In the laboratory, Cd(VO2)4(SeO3)3(H2O) (triclinic, 173 K) shows a unit cell of a = 6.3 Å, b = 7.408 Å, c = 15.752 Å.
In the laboratory, NaVO3 (monoclinic cell) shows a unit cell of b = 9.45 Å, c = 5.86 Å.
According to lab measurements, YO(OH) (powder, monoclinic YO(OH) type, deuterated, YO(OD)) has a unit cell of a = 5.95 Å, b = 3.65 Å, c = 4.3 Å.
In the laboratory, Cs2MnCl4 (I4/mmm, powder, α, K2NiF4 type, along c) shows a unit cell of c = 16.88 Å.